Laboratory data

W (polycrystal, 99.95% purity, recrystallized) by measurement -> Vickers hardness 350 kgf/mm²
Al3Mg2 (β, 298 K) by measurement -> Vickers hardness 350 kgf/mm²
TiN (film, 100 gf load, indent measured by SEM, 9.5 um reactively sputtered coating) by measurement -> Vickers hardness 3359 kgf/mm²
CuCoNiCrAl3Fe (polycrystal, bcc, as-cast) by measurement -> Vickers hardness 655 kgf/mm²
Cu6Hg3As4S12 (R3, aktashite, average, 50 g load) by measurement -> Vickers hardness 313 kgf/mm²
NbB (load 0.05 kgf) by measurement -> Vickers hardness 2200 kgf/mm²
Pd (99.99%, vacuum annealed 3 h at 1300 C, 1273 K) by measurement -> Vickers hardness 9 kgf/mm²
Rh (fcc, 298 K) by measurement -> Vickers hardness 95 kgf/mm²
HfC (Fm-3m, ceramic, NaCl type) by measurement -> Vickers hardness 2910 kgf/mm²
SiC (ceramic, pressureless sintered, density 3.1 g/cm3) by measurement -> Vickers hardness 2800 kgf/mm²
NbN (approximate, bulk or coating) by measurement -> Vickers hardness 1400 kgf/mm²
ZrN by measurement -> Vickers hardness 1480 kgf/mm²